Measured properties

Task: give the experimental result for CdF2 (293 to 423 K).
Answer: volume thermal expansion coefficient 80 10⁻⁶/K